Reported measurements

By experiment, one obtains for CsNO3 (298 K) a formation enthalpy of -506 kJ/mol.
Measurements on Al(NO3)3(H2O)6 (298 K) yield a formation enthalpy of -2851 kJ/mol.
By experiment, one obtains for Ca3P2 (298 K) a formation enthalpy of -506.3 kJ/mol.
Measurements on CaSeO4(H2O)2 (orthorhombic) yield a formation enthalpy of -1717 kJ/mol.
Measurements on NiO (cubic, 298 K) yield a formation enthalpy of -239.7 kJ/mol.
By experiment, one obtains for H3AsO4 (298 K) a formation enthalpy of -906.3 kJ/mol.
Measurements on AgReO4 yield a formation enthalpy of -736.38 kJ/mol.
Measurements on FeS2 (298 K) yield a formation enthalpy of -171.5 kJ/mol.